Values from experiment

- Cu7S4 (anilite, Cu(3) site, two bonds, for Cu-S): bond length (measured) 2.33 Å